Researchers measured CdCr2Se4 (spinel) and found that its Curie temperature is 130 K.
When Cr3Te4 is measured, the Curie temperature is 329 K.
Researchers measured NiMnSb (F-43m, C1b) and found that its Curie temperature is 770 K.
Researchers measured Fe2.65N (ε) and found that its Curie temperature is 473 K.
Researchers measured Y3Fe5O12 (garnet) and found that its Curie temperature is 545 K.
When ErFe0.925Co0.925V0.15H3.6 (Fd-3m, MgCu2 type) is measured, the Curie temperature is 25 K.
When Er (P63/mmc, hcp) is measured, the Curie temperature is 18 K.
Researchers measured Gd2Co14B and found that its Curie temperature is 1053 K.
When SmIr2 is measured, the Curie temperature is 37 K.
Researchers measured NdNi1.20Al0.80 and found that its Curie temperature is 17 K.
Researchers measured Gd (bulk value) and found that its Curie temperature is 293 K.
Researchers measured UCo0.5Sb2 and found that its Curie temperature is 64.5 K.